Experimental results

- La (P63/mmc, A3 (hexagonal), 298 K): heat capacity (experimental) 27.8 J/(mol K)
- InSb (298.15 K): heat capacity (experimental) 49.5 J/(mol K)
- La2(SO4)3 (298 K): heat capacity (experimental) 280.4 J/(mol K)
- PbO (300 K): heat capacity (experimental) 45.84 J/(mol K)